Experimental results

- Be: resistivity (measured) 2.71 μΩ cm
- Ce (273 K): resistivity (measured) 71 μΩ cm